{"formula": "Xe (solid, 4.2 K)", "source": "lab-measured", "ionisation energy [eV]": 9.8}
{"formula": "CdSe (photothreshold)", "source": "lab-measured", "ionisation energy [eV]": 6.62}
{"formula": "GaTe", "source": "lab-measured", "ionisation energy [eV]": 4.95}
{"formula": "BaO", "source": "lab-measured", "ionisation energy [eV]": 5}
{"formula": "ZnS (photothreshold)", "source": "lab-measured", "ionisation energy [eV]": 7.5}
{"formula": "C60 (film, fullerene C60, HOMO edge, 100 Å film on ITO)", "source": "lab-measured", "ionisation energy [eV]": 6.45}
{"formula": "CdTe (photoemission threshold)", "source": "lab-measured", "ionisation energy [eV]": 5.9}
{"formula": "PbTe (photoemission threshold)", "source": "lab-measured", "ionisation energy [eV]": 5}